Measured properties

[measured] NaMnF3 (Pnma, distorted perovskite, from high-temperature susceptibility): Curie-Weiss temperature = -117 K